Values from experiment

Experiment gives Bi2CaSr2Cu2O8 a valence band width of 4.6 eV.